| compound | unit cell, measured |
|---|---|
| YH3 (P63/mmc, LaF3 type (tysonite)) | a = 3.672 Å, c = 6.659 Å |
| Ca(UO2)2(PO4)2(H2O)3 (P4/mmm, meta-autunite (9 A hydrate), tetragonal P4/mmm) | a = 6.988 Å, c = 8.459 Å |
| BN (P63mc, powder, wurtzite (B4)) | a = 2.55 Å, c = 4.215 Å |
| Ge (diamond) | a = 5.66 Å |
| La4Ba2Cu2O10 (P4/mbm) | a = 6.844 Å, c = 5.868 Å |
| C60 (rhombohedral polymerised (pC60), hexagonal axes; pressure-polymerised at 5 GPa, 773-1073 K, measured after recovery to ambient, 298 K) | a = 9.22 Å, c = 24.6 Å |
| U (Im-3m, γ (bcc), high-temperature phase, above 776 C) | a = 3.524 Å |
| Ca2Nb2O7 | a = 13.36 Å, b = 5.5 Å, c = 7.7 Å |
| LiIn (I41/amd, powder, tetragonally distorted NaTl type, 100 K) | a = 4.776 Å, c = 6.774 Å |
| KSr2Nb3O10 | a = 7.821 Å, b = 7.765 Å, c = 29.989 Å |
| La0.67Ba0.33MnO3 (ceramic, orthorhombic perovskite) | a = 5.51 Å, b = 7.8 Å, c = 5.53 Å |
| CuNa2(PO3)4 | a = 9.398 Å, b = 13.304 Å, c = 7.717 Å |